Reported measurements

[experimental] CsAl(SO4)2(H2O)12 (at 486.1 nm, alum): refractive index = 1.4639
[experimental] Rh (at 589 nm): refractive index = 1.54
[experimental] Si (film, at 355 nm, sputtered layer): refractive index = 3.728
[experimental] H5CuF7(H2O)6 (at 589 nm, greatest principal value): refractive index = 1.444